- Na (heat of sublimation, approximate): cohesive energy (experimental) 26 kcal/mol
- Mn (α, sublimation enthalpy at 298 K, 298 K): cohesive energy (experimental) 69 kcal/mol
- Sc (enthalpy of atomisation at 298 K, 298 K): cohesive energy (experimental) 90 kcal/mol
- W (sublimation enthalpy): cohesive energy (experimental) 200 kcal/mol
- Pb (enthalpy of atomization): cohesive energy (experimental) 46 kcal/mol
- Au (sublimation enthalpy at 298 K, 298 K): cohesive energy (experimental) 88 kcal/mol
- Tl (heat of sublimation): cohesive energy (experimental) 40 kcal/mol
- Tm (P63/mmc, hcp, heat of sublimation): cohesive energy (experimental) 58 kcal/mol
- W (enthalpy of sublimation): cohesive energy (experimental) 210 kcal/mol
- BN (cubic, four-coordinate structure): cohesive energy (experimental) 309 kcal/mol
- Pt (0 K): cohesive energy (experimental) 135 kcal/mol
- Pb (heat of atomization at 300 K, 300 K): cohesive energy (experimental) 47 kcal/mol
- Li (heat of sublimation corrected to 0 K): cohesive energy (experimental) 39 kcal/mol
- Pu (enthalpy of atomisation at 298 K, 298 K): cohesive energy (experimental) 87 kcal/mol
- C (enthalpy of atomisation at 298 K, 298 K): cohesive energy (experimental) 171 kcal/mol
- Ni (heat of atomization): cohesive energy (experimental) 103 kcal/mol